Values from experiment

- GaSb (300 K): temperature slope of the gap (lab-measured) -0.43 meV/K
- GaP (300 K): temperature slope of the gap (lab-measured) -0.3 meV/K
- CuInS2 (bulk): temperature slope of the gap (lab-measured) -0.2 meV/K
- S: temperature slope of the gap (lab-measured) -0.68 meV/K
- InAs (F-43m): temperature slope of the gap (lab-measured) -0.22 meV/K
- CdTe (F-43m, sphalerite): temperature slope of the gap (lab-measured) -0.3 meV/K
- Ga0.47In0.53As (direct gap, derivative of Varshni fit to data, 298 K): temperature slope of the gap (lab-measured) -0.37 meV/K
- Ge (amorphous, film, shift of absorption edge at absorption coefficient 1000 cm-1, evaporated film, optical absorption, 80 to 300 K): temperature slope of the gap (lab-measured) -0.38 meV/K
- GaSe (p-type, from shift of direct exciton peaks, photoacoustic spectroscopy): temperature slope of the gap (lab-measured) -0.51 meV/K
- GaSe: temperature slope of the gap (lab-measured) -0.38 meV/K
- Cd0.5Zn0.5Te (linear high-temperature part): temperature slope of the gap (lab-measured) -0.399 meV/K
- GaAs (direct gap, Faraday rotation, 80 to 300 K): temperature slope of the gap (lab-measured) -0.395 meV/K